{"formula": "GaN", "source": "measured", "unit cell": "a = 3.188 Å, c = 5.185 Å"}
{"formula": "Cu2CdGeTe4 (tetragonal)", "source": "measured", "unit cell": "a = 6.114 Å"}
{"formula": "HSO3F (123 K)", "source": "measured", "unit cell": "a = 4.868 Å, b = 6.736 Å, c = 9.359 Å"}
{"formula": "PdNiAs (majakite)", "source": "measured", "unit cell": "a = 6.066 Å, c = 7.2 Å"}
{"formula": "MgCo2O4 (Fd-3m, H1_1 (spinel type))", "source": "measured", "unit cell": "a = 8.13 Å"}
{"formula": "Nb0.50Zr0.45Hf0.05 (bcc β solid solution, cold-worked wire, nominal composition)", "source": "measured", "unit cell": "a = 3.435 Å"}
{"formula": "EuNa3(P3O9)2(H2O)9 (R-3c)", "source": "measured", "unit cell": "a = 31.05 Å, c = 13.075 Å"}
{"formula": "MnYb2Se4 (Fd-3m, spinel)", "source": "measured", "unit cell": "a = 11.42 Å"}
{"formula": "CaSmTh(AsO4)3 (I41/amd, xenotime-related)", "source": "measured", "unit cell": "a = 7.175 Å, c = 6.409 Å"}
{"formula": "La(Mg0.5Ge0.5)O3 (perovskite type)", "source": "measured", "unit cell": "a = 3.9 Å"}
{"formula": "Ni1.5PMo12O40(H2O)29 (Fd-3m, cubic, structure type B)", "source": "measured", "unit cell": "a = 23.11 Å"}
{"formula": "K2Cu(SO4)2(H2O)6 (cyanochroite)", "source": "measured", "unit cell": "a = 9.08 Å, b = 12.123 Å, c = 6.164 Å"}
{"formula": "YbCO3 (orthorhombic)", "source": "measured", "unit cell": "a = 8.13 Å, b = 5.87 Å, c = 4.98 Å"}
{"formula": "Cu20FePb2S15 (betekhtinite)", "source": "measured", "unit cell": "a = 3.85 Å, b = 14.67 Å, c = 22.8 Å"}
{"formula": "NaMnCl3 (R-3, ilmenite type)", "source": "measured", "unit cell": "a = 6.591 Å, c = 18.627 Å"}
{"formula": "KMnF4(H2O) (C2/c setting, 298 K)", "source": "measured", "unit cell": "c = 10.484 Å"}
{"formula": "MgNi2 (P63/mmc, C36)", "source": "measured", "unit cell": "a = 4.833 Å, c = 15.855 Å"}
{"formula": "CdSiO3 (monoclinic)", "source": "measured", "unit cell": "a = 15.04 Å, b = 7.1 Å, c = 6.96 Å"}
{"formula": "Ni0.3Zn0.7Cr2O4 (Fd-3m, powder, spinel)", "source": "measured", "unit cell": "a = 8.324 Å"}
{"formula": "Ti0.1Ru0.9 (P63/mmc, hcp)", "source": "measured", "unit cell": "a = 2.713 Å, c = 4.287 Å"}
{"formula": "Na3.55K0.11Ca1.99Mg0.03Sr0.02Ba0.03Al8.17Fe0.06Si39.90O96(H2O)28.42 (mordenite, natural hydrated mineral, analysed composition)", "source": "measured", "unit cell": "a = 18.125 Å, b = 20.467 Å, c = 7.519 Å"}
{"formula": "Be (β, bcc)", "source": "measured", "unit cell": "a = 2.551 Å"}
{"formula": "NaZnBP2O8(H2O) (hexagonal)", "source": "measured", "unit cell": "a = 9.54 Å, c = 14.778 Å"}
{"formula": "MoC (P63/mmc, γ' (Bi))", "source": "measured", "unit cell": "a = 2.93 Å, c = 10.97 Å"}